According to lab measurements, Nb (standard enthalpy of atomization at 298 K, 298 K) has a cohesive energy of 722.6 kJ/mol.

According to lab measurements, Os (hcp, standard enthalpy of atomisation, 298 K) has a cohesive energy of 787 kJ/mol.

In the laboratory, Tc (enthalpy of atomisation) shows a cohesive energy of 656.9 kJ/mol.

According to lab measurements, Xe (Fm-3m, fcc, extrapolated to 0 K) has a cohesive energy of 16 kJ/mol.

In the laboratory, Fe3O4 (standard enthalpy of atomisation at 298 K, 298 K) shows a cohesive energy of 3364 kJ/mol.

In the laboratory, Cs (sublimation enthalpy at 298.15 K, 298 K) shows a cohesive energy of 79 kJ/mol.

In the laboratory, C (Fd-3m, diamond, atomization energy) shows a cohesive energy of 717 kJ/mol.

In the laboratory, Tc (standard enthalpy of atomization at 298 K, 298 K) shows a cohesive energy of 677 kJ/mol.